Zr₃Al
Band gap: 0 eV

CuAl
Band gap: 0 eV

CuAlGeSe₄
Band gap: 2.25 eV

Al₄SiO₈
Band gap: 7.7 eV